Measured properties

formula	unit cell (measured)
(CaSO4)2H2O (bassanite)	a = 12.7 Å, c = 11.94 Å
MnBePO4(OH) (vayrynenite)	c = 4.75 Å
Sr (Fm-3m, fcc, 298 K)	a = 6.07 Å
SnTe (Fm-3m, NaCl type)	a = 6.325 Å